Band gap
- CeFe2Al10: 0.06 eV
- Ce2Sn5: 0 eV
- CePt4Ge12: 0 eV
- CeRh3B2: 0 eV
- CePt5: 0 eV
- CeAl2: 0 eV